Reported measurements

| composition | unit cell, lab-measured |
|---|---|
| Cr3Er8S15 (monoclinic, Bb setting) | a = 12.46 Å, b = 47.26 Å, c = 3.76 Å |
| Pr2(SO4)3(H2O)8 (monoclinic) | a = 13.72 Å |
| MoTe2 (high-temperature monoclinic) | a = 6.33 Å, b = 3.47 Å, c = 13.86 Å |
| TaB (orthorhombic) | a = 3.28 Å, b = 8.67 Å, c = 3.16 Å |
| Tl2Ba2CaCu2O8 (I4/mmm, powder) | a = 3.86 Å, c = 29.42 Å |
| Al2O3 (R-3c, ruby, lightly Cr-doped) | a = 4.76 Å, c = 12.99 Å |
| CaCe2(CO3)3F2 (parisite, natural mineral with mixed rare earths, partly disordered) | a = 7.07 Å, c = 83.58 Å |
| ScTe (NiAs type) | a = 4.12 Å, c = 6.75 Å |
| CdO2 (Pa-3, pyrite type) | a = 5.27 Å |
| LaBaCaCu3O7 (powder, La-123, perovskite-related, oxygen content 7+delta) | a = 3.87 Å, c = 11.62 Å |
| GeBi4Te7 (trigonal) | a = 4.36 Å, c = 23.93 Å |
| Cs2AgHoCl6 (Fm-3m, elpasolite (cubic K2NaAlF6 type)) | a = 10.7 Å |
| ReO3 (Pm-3m, cubic ReO3 type, approximate value) | a = 3.75 Å |
| Ca(OH)2 (P-3m1, portlandite) | a = 3.59 Å, c = 4.89 Å |
| Zn(OH)N3 (C6 type (CdI2)) | a = 3.2 Å, c = 7.4 Å |
| Tl0.374Rb0.374Fe1.764Se2 (I4/mmm, powder, I4/mmm 122 phase, along a, 550 K) | a = 3.92 Å |
| CdSnAs2 (I-42d, chalcopyrite) | a = 6.09 Å |
| Mg6Mn2(OH)16CO3(H2O)4 (desautelsite) | a = 6.23 Å, c = 46.78 Å |
| CaCO3 (aragonite, Pmcn setting) | a = 4.94 Å, b = 7.94 Å, c = 5.72 Å |
| Ca(Tb0.5Nb0.5)O3 (perovskite, monoclinic) | a = 4.03 Å, b = 4.03 Å, c = 4.03 Å |
| ThGa2 (I41/amd, ThSi2 type) | a = 4.24 Å, c = 14.69 Å |
| PBH3(NH2)3 | a = 9.41 Å, b = 9.49 Å, c = 6.23 Å |
| Sr3UFe2O9 (Fm-3m, cubic perovskite-related, slightly oxygen deficient) | a = 8.07 Å |
| ErNiSb (F-43m, half-Heusler, MgAgAs type) | a = 6.25 Å |